Reported measurements

[experimental] SiO2 (α-quartz, to quartz III, highly nonhydrostatic compression): transition pressure = 17 GPa
[experimental] P (Pm-3m, simple cubic (P-III), to incommensurately modulated P-IV): transition pressure = 107 GPa